Reported measurements

Experiments find that MgFe2O4 (Fd-3m, spinel, tetrahedral A site, magnetic sextet, for Fe, 78 K) has a quadrupole splitting of 0.01 mm/s.

Experiment gives Sn3O(OH)2SO4 (for Sn, 77 K) a quadrupole splitting of 2 mm/s.

Experiments find that Fe9O3(Si6O17)(OH)5 (P21/c, deerite, Fe3+, outer doublet; natural sample, minor Mg, Al, for Fe, 77 K) has a quadrupole splitting of 1.05 mm/s.

Experiment gives FeCO3 (for Fe, 298 K) a quadrupole splitting of 1.79 mm/s.

Experiment gives Fe10.2N (austenite, Fe site with one nearest N atom, for Fe) a quadrupole splitting of 0.39 mm/s.

Experiment gives Pr2Fe14B (4c site, for Fe, 298 K) a quadrupole splitting of 0.83 mm/s.

Experiment gives FeS2 (Pa-3, pyrite, for Fe) a quadrupole splitting of 0.619 mm/s.

Experiments find that Fe3(PO4)2(OH)2 (barbosalite, Fe2+ site, 27% area, natural sample 2, for Fe, 298 K) has a quadrupole splitting of 3.56 mm/s.

Experiment gives Ca2Fe2O5 (octahedral site, for Fe, 4.2 K) a quadrupole splitting of 1.4 mm/s.

Experiment gives Fe2TiO5 (pseudobrookite, for Fe, 298 K) a quadrupole splitting of 0.7 mm/s.

Experiment gives Fe0.958C0.042 (martensite, Fe without nn or nnn C, for Fe, 298 K) a quadrupole splitting of 0.1 mm/s.

Experiments find that SnO2 (film, undoped, spray pyrolysis film, for Sn, 298 K) has a quadrupole splitting of 0.47 mm/s.

Experiment gives Fe7Pr (for Fe, 300 K) a quadrupole splitting of 0.57 mm/s.

Experiment gives Fe3(PO4)2(H2O)8 (vivianite, Fe2+ at M1; second natural sample, partly oxidised, for Fe, 298 K) a quadrupole splitting of 2.47 mm/s.

Experiment gives LiFePO4 (triphylite, approximate value, Fe2+ high-spin, lithiated phase in two-phase LixFePO4 sample, for Fe, 298 K) a quadrupole splitting of 3 mm/s.

Experiments find that K2FeF5 (powder, for Fe, 298 K) has a quadrupole splitting of 0.7 mm/s.